## DyTiO3 (perovskite)
Measured results
Curie temperature: 60 K

## MnAs (P63/mmc, NiAs type, first-order transition to MnP type)
Measured results
Curie temperature: 318 K

## FePd3 (Fm-3m, disordered fcc)
Measured results
Curie temperature: 497 K

## EuI2
Measured results
Curie temperature: 5 K

## SmFe4Sb12 (Im-3, filled skutterudite)
Measured results
Curie temperature: 45 K

## Cd0.6Mn2.4O4
Measured results
Curie temperature: 15 K

## RuSr2GdCu2O8 (film, Ru-1212, triple perovskite, approximate, in 10 kG field, film with about 35% impurity phases)
Measured results
Curie temperature: 150 K

## Y3Fe5O12 (Ia-3d, garnet, ferrimagnetic Neel temperature)
Measured results
Curie temperature: 560 K